Q: What saturation moment per atom has been measured for Co2MnSi (film, Heusler, epitaxial film, low temperature)?
A: 1.25 μB.

Task: give the experimental result for PtMnSb (ground state).
Answer: saturation moment per atom 1.32 μB

Task: give the experimental result for Fe76Mn4Si5B15 (amorphous, per Fe atom, extrapolated to 0 K from 77 and 293 K, 0 K).
Answer: saturation moment per atom 1.54 μB

Task: give the experimental result for Rh2MnGe (low temperature compared to Tc).
Answer: saturation moment per atom 0.875 μB

Task: give the experimental result for Co (film, approximate; 3 monolayer epitaxial film sandwiched in Ag(001), strained, not bulk, 5 K).
Answer: saturation moment per atom 1.7 μB

Task: give the experimental result for Fe79Cu1Si5B15 (amorphous, per Fe atom, extrapolated to 0 K from 77 and 293 K, 0 K).
Answer: saturation moment per atom 1.7 μB

Q: What saturation moment per atom has been measured for Ba3Zn2Fe24O41 (P63/mmc, Z-type hexaferrite)?
A: 0.549 μB.

Task: give the experimental result for La0.79Ca0.21MnO3 (hole-deficient (reduced) specimen, at 35 kOe, 5 K).
Answer: saturation moment per atom 0.79 μB

Q: What saturation moment per atom has been measured for Y2Fe14BH4.8 (at 1.25 T, 4.2 K)?
A: 1.45 μB.

Task: give the experimental result for Sn0.95Co0.05O2 (film, dilute magnetic oxide film, printed per 3d dopant ion).
Answer: saturation moment per atom 0.125 μB

Task: give the experimental result for Fe2MnSi (Fm-3m, L2_1, bulk, prepared at 900 C, 5 K).
Answer: saturation moment per atom 0.6 μB

Task: give the experimental result for CrO2 (low-temperature saturation value).
Answer: saturation moment per atom 0.69 μB

Task: give the experimental result for Sm3Fe26.7V2.3 (C2/m, powder, 4.2 K).
Answer: saturation moment per atom 1.33 μB

Q: What saturation moment per atom has been measured for Ni0.897Ti0.103?
A: 0.22 μB.

Task: give the experimental result for Gd3Fe5O12 (Ia-3d, garnet, at 0 K).
Answer: saturation moment per atom 0.7965 μB

Q: What saturation moment per atom has been measured for Co1.7Fe0.6Ti0.7O4 (spinel)?
A: 0.187 μB.

Task: give the experimental result for Fe75P6B19 (ε1 (tetragonal)).
Answer: saturation moment per atom 1.59 μB

Q: What saturation moment per atom has been measured for Fe0.48Rh0.52 (ferromagnetic phase above the AF-F transition)?
A: 1.86 μB.

Task: give the experimental result for Ni0.430Ti0.312Fe2.258O4 (Fd-3m, spinel, 10 K).
Answer: saturation moment per atom 0.2324 μB

Task: give the experimental result for DyCo3B2 (at 15 T, 4.2 K).
Answer: saturation moment per atom 1.44 μB

Task: give the experimental result for ErCo9Si2.
Answer: saturation moment per atom 0.167 μB

Task: give the experimental result for Gd0.25Co0.75 (amorphous, low temperature).
Answer: saturation moment per atom 0.6 μB

Q: What saturation moment per atom has been measured for LaFe4As12 (Im-3, filled skutterudite)?
A: 0.00353 μB.

Q: What saturation moment per atom has been measured for TbFe1.2Mn0.8 (Fd-3m, powder, C15 (MgCu2 type), 4.2 K)?
A: 2 μB.